Reported measurements

Experiment gives Mo (enthalpy of atomization at 298 K, 298 K) a cohesive energy of 658 kJ/mol.